Measured properties

Measurements on MoSi2 (tetragonal) yield a linear thermal expansion coefficient of 8 10⁻⁶/K.
Measurements on La (superconducting state, 4 K) yield a linear thermal expansion coefficient of 0.16 10⁻⁶/K.
Measurements on Si3N4 (ceramic, hot-pressed, with sintering aids, 298 to 1273 K) yield a linear thermal expansion coefficient of 2.6 10⁻⁶/K.
By experiment, one obtains for NbB2 a linear thermal expansion coefficient of 9 10⁻⁶/K.
By experiment, one obtains for Rh (273 to 1773 K) a linear thermal expansion coefficient of 12.07 10⁻⁶/K.
By experiment, one obtains for Eu2O3 a linear thermal expansion coefficient of 10.1 10⁻⁶/K.
Measurements on Ni (polycrystal, fcc, 99.97% min purity commercial nickel, 294 to 366 K) yield a linear thermal expansion coefficient of 13.3 10⁻⁶/K.
Measurements on LaMn0.4Co0.6O3 yield a linear thermal expansion coefficient of 16.3 10⁻⁶/K.
Measurements on BeO (average of several literature sources, 1873 K) yield a linear thermal expansion coefficient of 12.6 10⁻⁶/K.
By experiment, one obtains for Be2SiO4 (phenacite) a linear thermal expansion coefficient of 6.4 10⁻⁶/K.
By experiment, one obtains for La0.7Sr0.3FeO3 (ceramic, perovskite, oxygen-deficient (3-delta), 298 to 1048 K) a linear thermal expansion coefficient of 11.99 10⁻⁶/K.
Measurements on CaCO3 (calcite, along c) yield a linear thermal expansion coefficient of 25 10⁻⁶/K.